Experimental results

## Ge (donor, valley-orbit split 1s(T2) state, not ground state, for P)
Measured results
defect level below the conduction band: 9.9 meV

## Ge (donor, substitutional, for Bi)
Measured results
defect level below the conduction band: 13 meV